Q: What resistivity has been measured for TiN (cubic, at liquid air temperature)?
A: 8.13 μΩ cm.